Values from experiment

Researchers measured CeSb (Fm-3m, NaCl type (B1), for Ce-Sb) and found that its bond length is 3.2 Å.
Researchers measured CsI (for Cs-I) and found that its bond length is 3.952 Å.
Researchers measured CsNb6Cl12O2 (P21/c, shortest Nb-O, for Nb-O) and found that its bond length is 1.988 Å.
Researchers measured Re (P63/mmc, hcp (A3), for Re-Re) and found that its bond length is 2.734 Å.
Researchers measured YbH2P3O10 (C2, average, 6-coordinate Yb, for Yb-O) and found that its bond length is 2.19 Å.
When Mg(PO2Cl2)2(POCl3)2 (P-1, Mg-O(5), O of PO2Cl2 group, for Mg-O) is measured, the bond length is 2.019 Å.
Researchers measured ZrCo6Ge6 (P6/mmm, for Co-Co) and found that its bond length is 2.53 Å.
Researchers measured Au (fcc, for Au-Au) and found that its bond length is 2.884 Å.
When Ca2SiO4 (Pnma, olivine, mean over both octahedral metal sites, for Ca-O, 297 K) is measured, the bond length is 2.391 Å.
When Na3As (P63/mmc, Na3As type, three in-plane neighbours, for Na-As) is measured, the bond length is 2.93 Å.
When Al2SiO5 (kyanite, mean, octahedral Al4 site, for Al-O) is measured, the bond length is 1.896 Å.
When NiSb (NiAs type, for Ni-Sb) is measured, the bond length is 2.62 Å.
Researchers measured RhAs3 (Im-3, skutterudite, shorter edge of pnicogen ring, for As-As) and found that its bond length is 2.468 Å.
Researchers measured K2ZrO3 (Pnma, for K-O) and found that its bond length is 2.65 Å.
Researchers measured K2BaCo(NO2)6 (Fm-3, for N-O) and found that its bond length is 1.25 Å.
Researchers measured Al2BeO4 (Pnma, olivine type, T-O(2) bond of tetrahedron, for Be-O) and found that its bond length is 1.6907 Å.
When (NH4)2Cd2(SO4)3 (Cd(2) site, shorter of two Cd-O distances, for Cd-O, 298 K) is measured, the bond length is 2.261 Å.
Researchers measured Al2Si2O5(OH)4 (Cc, nacrite, mean over octahedral site Al(2), for Al-O) and found that its bond length is 1.92 Å.
Researchers measured Ca (Fm-3m, fcc, for Ca-Ca) and found that its bond length is 3.943 Å.
When Gd2O3 (Mn2O3 type, for Gd-O) is measured, the bond length is 2.31 Å.
When SbCl3 (shortest, one of three bonds, for Sb-Cl) is measured, the bond length is 2.34 Å.
When Sr2N (R-3m, mean over coordination shell, for Sr-N) is measured, the bond length is 2.61 Å.
Researchers measured Bi4Ge3O12 (I-43d, shorter of two Bi-O distances, for Bi-O) and found that its bond length is 2.149 Å.
Researchers measured CrP (Pnma, MnP type, within P zigzag chains, for P-P) and found that its bond length is 2.644 Å.